Measurements on Rb2SiF6 (Fm-3m, K2PtCl6 type (J1_1)) yield a unit cell of a = 8.47 Å.